Laboratory data

Experiment gives Cr (polycrystal, 600 K) a thermal conductivity of 83 W/(m K).
Experiment gives Pb (160 K) a thermal conductivity of 35.96 W/(m K).
Experiments find that TiO2 (P42/mnm, rutile, in the basal plane, 291 K) has a thermal conductivity of 8.79 W/(m K).
Experiment gives Mn (200 K) a thermal conductivity of 7.15 W/(m K).
Experiment gives Sn24P19.3Br8 (298 K) a thermal conductivity of 1.9 W/(m K).
Experiments find that LiH (in inert gas, 423 K) has a thermal conductivity of 6.33 W/(m K).
Experiment gives Cu (polycrystal, wrought, oxygen-free, 99.99+% purity) a thermal conductivity of 392 W/(m K).
Experiment gives TiS2 (lattice part, near-stoichiometric, in the basal plane, 300 K) a thermal conductivity of 6.4 W/(m K).